Reported measurements

Experiment gives Ag (at 1600 nm) an extinction coefficient of 11.06.
Experiment gives Sb (at 488 nm) an extinction coefficient of 4.
Experiment gives LiNbO3 (at 190.7 nm, along c) an extinction coefficient of 1.26.
Experiments find that GaAs (at 37100 nm, at reststrahlen extinction peak, approximate) has an extinction coefficient of 11.6.